Measured properties

Q: What superconducting temperature has been measured for La1.8Sr0.2CuO4 (approximate)?
A: 30 K.

Q: What superconducting temperature has been measured for Mo6S6I2?
A: 14 K.

Task: give the experimental result for LaFeAsO0.8H0.2 (powder).
Answer: superconducting temperature 15 K

Task: give the experimental result for NbSe2.
Answer: superconducting temperature 7 K

Q: What superconducting temperature has been measured for V3Si0.4Sn0.6 (Pm-3n, Cr3Si type)?
A: 9.8 K.

Q: What superconducting temperature has been measured for YBa2Cu3O7 (film, optimally doped, slightly oxygen-deficient (O7-delta), 100 nm c-axis film on MgO)?
A: 86 K.

Task: give the experimental result for HgBa2Ca4Cu5O12 (Hg-1245, onset, annealed in nitrogen at 300 C, underdoped).
Answer: superconducting temperature 85 K

Task: give the experimental result for Bi2Sr2CaCu2O8 (underdoped, oxygen content 8+delta).
Answer: superconducting temperature 83 K

Q: What superconducting temperature has been measured for PdH (maximum, H:Pd about 1)?
A: 8.5 K.

Q: What superconducting temperature has been measured for Be22W (cubic, like Be22Re)?
A: 4.12 K.

Task: give the experimental result for Ti35Nb50Si12B3 (amorphous).
Answer: superconducting temperature 4 K

Task: give the experimental result for YBa2(Cu0.975Zn0.025)3O7.
Answer: superconducting temperature 62 K

Task: give the experimental result for Pb (bulk, at one atmosphere).
Answer: superconducting temperature 7.2 K

Q: What superconducting temperature has been measured for Au2Bi?
A: 1.74 K.

Q: What superconducting temperature has been measured for Bi (amorphous, amorphous or highly disordered)?
A: 6.1 K.

Q: What superconducting temperature has been measured for Ba0.6K0.4BiO3 (cubic, approximate value)?
A: 30 K.

Q: What superconducting temperature has been measured for B4ErRh4 (B4CeCo4 type)?
A: 8.7 K.

Q: What superconducting temperature has been measured for Bi2Sr1.5Ca1.5Cu2O8.22 (orthorhombic)?
A: 73 K.

Task: give the experimental result for Nb3Ge.
Answer: superconducting temperature 24 K

Q: What superconducting temperature has been measured for VN?
A: 9.2 K.

Q: What superconducting temperature has been measured for LaRu3Si2 (LaRu3Si2 type, hexagonal)?
A: 7.6 K.

Task: give the experimental result for ZrRh (sample with 52 at% Rh).
Answer: superconducting temperature 2.4 K

Task: give the experimental result for MoTc3 (P42/mnm, CrFe type).
Answer: superconducting temperature 15.8 K

Q: What superconducting temperature has been measured for Tl2Ba2CuO6 (tetragonal)?
A: 95 K.